Laboratory data

Researchers measured I (diatomic molecular, to monatomic metal, approximate) and found that its transition pressure is 210 kbar. When GaP (cubic, to metallic high-pressure phase, approximate, ruby scale) is measured, the transition pressure is 220 kbar. Researchers measured Am (fcc, to alpha''-uranium structure, approximate) and found that its transition pressure is 110 kbar. When Si (first phase transition) is measured, the transition pressure is 120 kbar. When BaF2 (Fm-3m, fluorite, to alpha-PbCl2 structure) is measured, the transition pressure is 20 kbar. Researchers measured Pb (pressure calibration fixed point, 298 K) and found that its transition pressure is 130 kbar. Researchers measured PbS (approximate, onset of sharp resistance rise) and found that its transition pressure is 23 kbar. When GaAs (on increasing pressure) is measured, the transition pressure is 193 kbar. When Fe (Im-3m, A2 (bcc), to A3 (hcp), 298 K) is measured, the transition pressure is 130 kbar. Researchers measured ZnS (on increasing pressure) and found that its transition pressure is 162 kbar. When CoSiO3 (pyroxene, disproportionation to A2BO4 spinel + stishovite, approximate, 1273 K) is measured, the transition pressure is 100 kbar. When RbI (Fm-3m, B1 (NaCl type), to B2 (CsCl type), 296 K) is measured, the transition pressure is 4 kbar. Researchers measured InTe (TlSe type, to NaCl structure) and found that its transition pressure is 32 kbar. When AgI (zincblende/wurtzite, to rocksalt) is measured, the transition pressure is 3 kbar. When Te (higher-pressure transition of two, 298 K) is measured, the transition pressure is 68.6 kbar. Researchers measured ZnSiO3 (R-3, ilmenite, approximate; decomposes to rocksalt ZnO plus stishovite, 1273 K) and found that its transition pressure is 200 kbar. When CaSiO3 (wollastonite, to perovskite-type) is measured, the transition pressure is 160 kbar. Researchers measured SiO2 (β quartz, to α quartz, 1088 K) and found that its transition pressure is 10 kbar. Researchers measured P (violet, to black phosphorus, irreversible) and found that its transition pressure is 83.3 kbar. When Si (shock-induced, approximate) is measured, the transition pressure is 100 kbar. When SmS (Fm-3m, NaCl type, semiconductor to metal, to collapsed NaCl structure) is measured, the transition pressure is 6.5 kbar. Researchers measured ZnS (F-43m, zincblende, to rocksalt, approximate value) and found that its transition pressure is 150 kbar. Researchers measured CsMnF3 (6H, to perovskite, 973 K) and found that its transition pressure is 30 kbar. When CaGeO3 (wollastonite, to garnet, 1273 K) is measured, the transition pressure is 20 kbar.